Laboratory data

Q: What static permittivity has been measured for LiNbO3 (R3c, clamped, near-stoichiometric, along a)?
A: 42.

Q: What static permittivity has been measured for HgI2 (at 5 K or lower, in the basal plane, 5 K)?
A: 25.9.

Q: What static permittivity has been measured for SiO2 (trigonal, point group 32, in the basal plane)?
A: 4.58.

Q: What static permittivity has been measured for PbNb2O6 (ceramic, poled ceramic, along poling axis)?
A: 225.

Task: give the experimental result for KTaO3 (ceramic, low-temperature maximum, at 10 kHz, 88% dense, initial K/Ta = 1.02 to 1.05).
Answer: static permittivity 4000

Task: give the experimental result for PbTiO3 (film, perovskite, c-axis oriented sputtered film, along c).
Answer: static permittivity 97

Task: give the experimental result for (PbFe0.5Nb0.5O3)0.58(PbFe0.6667W0.3333O3)0.33(PbMg0.3333Nb0.6667O3)0.09 (ceramic, perovskite, 298 K).
Answer: static permittivity 13220

Q: What static permittivity has been measured for Ba3(Zr0.0645Ni0.1625Zn0.816Ta1.957)O9 (ceramic, perovskite, microwave frequency)?
A: 28.7.

Task: give the experimental result for SiO2 (amorphous, film, thermally grown at 1000 C).
Answer: static permittivity 3.9

Task: give the experimental result for K2CO3 (at 200 kHz, 291 K).
Answer: static permittivity 4.96

Q: What static permittivity has been measured for BaBi2Nb2O9 (ceramic, orthorhombic, approximate, 298 K)?
A: 280.

Task: give the experimental result for ZnO (constant strain (clamped), along c).
Answer: static permittivity 8.84

Q: What static permittivity has been measured for Ta2O5 (film, on Ru electrode, polycrystallized by annealing above 660 C)?
A: 57.

Task: give the experimental result for InAs (F-43m, zincblende, low frequency).
Answer: static permittivity 14.6

Task: give the experimental result for YMnO3 (hexagonal, approximate, grown from PbO-containing Bi2O3 melt, along c, 298 K).
Answer: static permittivity 30

Q: What static permittivity has been measured for CaZr0.2Ti0.8O3 (ceramic, microwave frequency)?
A: 153.

Task: give the experimental result for Ta2O5 (amorphous, film, at 1 MHz, 35 nm film, TiN electrode, corrected for assumed 2 nm interfacial SiO2).
Answer: static permittivity 20

Task: give the experimental result for Bi0.4725Na0.4725Ba0.055TiO3 (film, eps33, at 10 or 100 kHz).
Answer: static permittivity 400

Q: What static permittivity has been measured for AlN (film, effective thin-film value, clamped, along c)?
A: 10.5.

Task: give the experimental result for Ba2NaNb5O15 (unclamped, along c, 296 K).
Answer: static permittivity 51

Q: What static permittivity has been measured for Ba3Sr2Ta4O15 (ceramic, at microwave frequencies)?
A: 34.3.

Task: give the experimental result for KH2PO4 (tetragonal, point group -42m, unclamped, along c).
Answer: static permittivity 21

Q: What static permittivity has been measured for GaSb?
A: 15.85.

Q: What static permittivity has been measured for CaF2 (as-cleaved, at 100 Hz and 1 MHz, 303 K)?
A: 6.8.